Reported measurements

C (graphite, approximate, for C) was studied experimentally, and its activation energy of diffusion equals 6.99 eV.

Si (amorphous, initial diffusion before trapping, t to 0 limit, for K) was studied experimentally, and its activation energy of diffusion equals 1.5 eV.

As measured, Th (α, for C, 1273 to 1473 K) is found to have an activation energy of diffusion of 1.6478 eV.

GaSb (for Sb, 923 to 973 K) was studied experimentally, and its activation energy of diffusion equals 3.44 eV.

As measured, Si (intrinsic, low impurity concentration, for P) is found to have an activation energy of diffusion of 3.66 eV.

Ge (for B) was studied experimentally, and its activation energy of diffusion equals 4.65 eV.

In (for In, 323 to 428 K) was studied experimentally, and its activation energy of diffusion equals 0.77622 eV.

Ge (for Bi, 923 to 1123 K) was studied experimentally, and its activation energy of diffusion equals 2.47 eV.

CdTe (In/Te source, for In, 773 to 1073 K) was studied experimentally, and its activation energy of diffusion equals 1.13 eV.

As measured, PbTe (for Na, 873 to 1123 K) is found to have an activation energy of diffusion of 1.91 eV.

NiO (lattice diffusion, for Co) was studied experimentally, and its activation energy of diffusion equals 2.4 eV.

As measured, Si (deep tail at 200-500 um, low Au concentration 1e14-1e16 cm-3, for Au) is found to have an activation energy of diffusion of 0.29 eV.

Si (interstitial diffusion, for H) was studied experimentally, and its activation energy of diffusion equals 0.48 eV.

As measured, Au (0-8.8 at% Ag, for Ag, 1073 to 1293 K) is found to have an activation energy of diffusion of 1.67 eV.

As measured, Ge (for B) is found to have an activation energy of diffusion of 4.54 eV.

As measured, AlSb (F-43m, zincblende, for Sb) is found to have an activation energy of diffusion of 1.7 eV.